formula, source, Young's modulus [GPa]
"SiO2 (quartz, approximate)", experimental, 85
"SiO2 (amorphous, microscale structure)", experimental, 80
BN (cubic), experimental, 847
Ho (low reliability), experimental, 67.1
"ZnS (polycrystal, CVD, multispectral grade)", experimental, 87.6
ZnO, experimental, 112
"CrN (film, typical coating value)", experimental, 350
"Y (polycrystal, 298 K)", experimental, 63
Mg (>99% purity), experimental, 45
"Al (99.99%, annealed)", experimental, 72
Zr, experimental, 92
"SiO2 (amorphous, film, TEOS-deposited oxide)", experimental, 57
"C (graphite, in the basal plane)", experimental, 1130
"SiC (bulk material, 298 K)", experimental, 476
"SiO2 (amorphous, vitreous silica, under 100 ppm water, 298 K)", experimental, 72.9
Nd, experimental, 41
Sc2O3 (473 K), experimental, 177
"Si3N4 (ceramic, engineering ceramic, density 3275 kg/m3, 298 K)", experimental, 315
Ta, experimental, 189
"C (polycrystal, graphite, pyrolytic graphite, in the basal plane, 2477 K)", experimental, 14
Mo, experimental, 318
"Bi2Te2.7Se0.3 (polycrystal, n-type, nanograined, hot-pressed)", experimental, 38.8
"TiB2 (ceramic, hot-pressed without Ni, about 98% dense, 298 K)", experimental, 563
Au0.698Pt0.302, experimental, 113.8